Reported measurements

According to lab measurements, CuGaSe2 (I-42d, at 780 nm, chalcopyrite, along c) has a refractive index of 3.
In the laboratory, CaMg(H2O)4Fe(OH)(PO4)2 (Pcca, at 589 nm, segelerite, least principal value) shows a refractive index of 1.6.
In the laboratory, Pb2MoO5 (at 633 nm, along Z) shows a refractive index of 2.3.
According to lab measurements, K2Mg5Si12O30 (at 589 nm, hexagonal, in the basal plane) has a refractive index of 1.5.
In the laboratory, BeAl2O4 (at 750 nm, Ti-doped) shows a refractive index of 1.7.
According to lab measurements, Mg1.56Fe0.44SiO4 (Pnma, at 589 nm, olivine, least principal value) has a refractive index of 1.7.
According to lab measurements, MgCl2 (at 589 nm, chloromagnesite, along c) has a refractive index of 1.6.
In the laboratory, C (Fd-3m, at 250 nm, diamond) shows a refractive index of 2.6.
According to lab measurements, Zn2(AsO4)OH (at 589 nm, adamite, natural, rose, Mapimi, may contain Co, middle principal value) has a refractive index of 1.7.
According to lab measurements, K2HfF6 (C2/c, at 589 nm, monoclinic, least principal value) has a refractive index of 1.4.
In the laboratory, CdS (at 10000 nm) shows a refractive index of 2.2.
According to lab measurements, Al2O3 (R-3c, at 4000 nm, sapphire) has a refractive index of 1.7.